| formula | Debye temperature [K], measured |
|---|---|
| Ti0.9064Cr0.0936 (β (bcc), from measured elastic constants by VRH averaging, elastic) | 334 |
| Rh (Debye fit near T/theta = 0.3, calorimetric) | 480 |
| AgCl (Fm-3m, NaCl type, calorimetric) | 161 |
| Zn3P2 (tetragonal) | 320 |
| KF | 335 |
| Ba (low-temperature value) | 110 |
| SnO (crystalline, from Sn-119 recoil-free fraction) | 204 |
| Au (from low-temperature heat capacity, calorimetric) | 173 |
| GaP | 456 |
| YBa2Cu3O7 (p-type) | 380 |
| Re (fit at T near theta/2, calorimetric) | 300 |
| Al (Debye fit where cv is half the Dulong-Petit value, calorimetric) | 394 |
| Ta (from specific heat at T near half the Debye temperature, calorimetric) | 230 |
| Nb (normal state in 10 and 17 kOe field, below about 3 K, calorimetric) | 275 |
| ThS2 (Pnma, PbCl2 type, derived from heat capacity at 51 to 298 K, calorimetric) | 380 |
| Sn (α, gray, 0 K) | 236 |